Reported measurements

Task: give the experimental result for MgO (polycrystal, spectroscopically pure, 366.5 K).
Answer: thermal conductivity 33 W/(m K)

Task: give the experimental result for SiO2 (quartz, approximate value, along c).
Answer: thermal conductivity 13 W/(m K)

Task: give the experimental result for CoSb3 (skutterudite, 300 K).
Answer: thermal conductivity 5 W/(m K)

Task: give the experimental result for Cu (pure, 573 K).
Answer: thermal conductivity 367 W/(m K)

Task: give the experimental result for BeO (P63mc, ceramic, wurtzite, 298 K).
Answer: thermal conductivity 310 W/(m K)

Task: give the experimental result for B (673 K).
Answer: thermal conductivity 10.23 W/(m K)

Task: give the experimental result for MgF2 (Kodak Irtran 1).
Answer: thermal conductivity 14.6 W/(m K)

Q: What thermal conductivity has been measured for Sn17Zn7P22Br8 (polycrystal, 3.4e+17 carriers per cm³, hot-pressed pellet, total, 298 K)?
A: 1.3 W/(m K).